Q: What bond length has been measured for CaCl2(H2O)6 (P321, for Ca-O)?
A: 2.5 Å.

Task: give the experimental result for Co (hcp, for Co-Co).
Answer: bond length 2.5 Å

Task: give the experimental result for Ca2SiO4 (Pnma, γ (olivine type), mean, octahedral site A(1), for Ca-O).
Answer: bond length 2.4 Å

Task: give the experimental result for Mn (γ, face-centred tetragonal A6, face-centred tetragonal cell, for Mn-Mn, 298 K).
Answer: bond length 2.6 Å

Task: give the experimental result for Ca(Ca0.67Mn0.33)(SiO3OH)(OH) (poldervaartite, average over Ca polyhedra, Mn partly on Ca sites, for Ca-O).
Answer: bond length 2.4 Å

Task: give the experimental result for Cd(CN)2 (P-43m, for Cd-C).
Answer: bond length 2.1 Å

Task: give the experimental result for CaF2 (Fm-3m, fluorite, for Ca-F).
Answer: bond length 2.4 Å

Q: What bond length has been measured for Al(BH4)3(NH3) (monoclinic, first independent molecule, for Al-N)?
A: 2 Å.

Task: give the experimental result for As2(SO4)3 (oxygen shared with sulfate, average, for As-O).
Answer: bond length 1.8 Å

Q: What bond length has been measured for KNO3 (R3m, III, metastable, quenched state, for N-O, 364 K)?
A: 1.3 Å.

Q: What bond length has been measured for LaB4 (P4/mbm, UB4 type, shortest La-B distance, for La-B)?
A: 2.8 Å.

Task: give the experimental result for Cs3Cr2Cl9 (hexagonal, shorter of two Cr-Cl distances, for Cr-Cl).
Answer: bond length 2.3 Å

Task: give the experimental result for CeCo4B (P6/mmm, CeCo4B type, for Ce-B).
Answer: bond length 2.9 Å

Q: What bond length has been measured for NbOCl2 (for Nb-Nb)?
A: 3.1 Å.

Q: What bond length has been measured for Al0.015V0.985O2 (T (triclinic), average, V(2) site, for V-O, 173 K)?
A: 1.9 Å.

Task: give the experimental result for SmN (Fm-3m, rocksalt, for Sm-N).
Answer: bond length 2.5 Å